composition, source, melting point [K]
SbBr3, experimental, 369.7
K2SO4 (hexagonal), experimental, 1347
H2 (hexagonal), experimental, 13.96
"PbFCl (P4/nmm, PbFCl type)", experimental, 874
Sc2S3, experimental, 2048
"NiTi (Pm-3m, B2)", experimental, 1583
NaBF4 (monoclinic), experimental, 679
FeS (β), experimental, 1468
"ZnSe (P63mc, wurtzite)", experimental, 1793
U0.747Mo0.253 (bcc), experimental, 1423
"Zr0.913Y0.087O1.957 (approximate, 8 wt% yttria-stabilised zirconia)", experimental, 2873
Ca, experimental, 1122